Measured properties

- NaZnHP2O7 (shortest Na-O distance, for Na-O): bond length (measured) 2.308 Å
- NbN (Fm-3m, NaCl type, for Nb-N): bond length (measured) 2.19 Å
- CuO (for Cu-O): bond length (measured) 1.954 Å
- Dy2O3 (Ia-3, Mn2O3 type, mean distance, six-coordinate metal, for Dy-O): bond length (measured) 2.27 Å
- Cu3AsS4 (luzonite, some Sb on As site, for Cu-S): bond length (measured) 2.3 Å
- KF (for K-F): bond length (measured) 2.679 Å
- Ti (for Ti-Ti): bond length (measured) 2.93 Å
- Cs4O (Pna21, mean of shortest metal-metal contacts within cluster, for Cs-Cs): bond length (measured) 3.68 Å
- Cu2S (P21/c, low chalcocite, average for triangular coordination, for Cu-S): bond length (measured) 2.3 Å
- LiAlSi2O6 (spodumene, mean over AlO6 octahedron, for Al-O): bond length (measured) 1.919 Å
- Nd0.5Sr0.5CoO3 (R-3c, powder, rhombohedral perovskite, for Co-O, 298 K): bond length (measured) 1.9217 Å
- Xe (fcc, extrapolated to 0 K and zero pressure, for Xe-Xe, 0 K): bond length (measured) 4.35 Å
- VO2 (monoclinic, shorter of two alternating metal-metal distances along chain, for V-V): bond length (measured) 2.62 Å
- NiSO4 (Cmcm, shorter of two distances, for Ni-O): bond length (measured) 2.02 Å
- NiF2 (P42/mnm, rutile, longer of two distances in octahedron, for Ni-F): bond length (measured) 2.01 Å
- NaAlSi3O8 (low albite, mean over T2O tetrahedron, Ramona, for Si-O): bond length (measured) 1.615 Å
- SrCl2(H2O)6 (P321, for Sr-O): bond length (measured) 2.57 Å
- CrF2 (P21/c, monoclinic, CuF2 type, shortest of three distinct Cr-F bonds in distorted octahedron, for Cr-F): bond length (measured) 1.98 Å
- CsMnF4 (short axial bond, for Mn-F, 24.3 K): bond length (measured) 1.816 Å
- TlS (Tl(III) site, distorted tetrahedron, for Tl-S): bond length (measured) 2.6 Å
- Co(NH3)6I3 (for Co-N): bond length (measured) 1.936 Å
- InSe (R3m, γ, for In-In): bond length (measured) 2.79 Å
- KN3 (I4/mcm, tetragonal, for N-N): bond length (measured) 1.15 Å
- KNb8O14 (mean, apical (outer) O ligand, for Nb-O): bond length (measured) 2.178 Å